Mo₆S₈Tb
Energy gap: 0 eV

terbium(III) oxide
Energy gap: 3.8 eV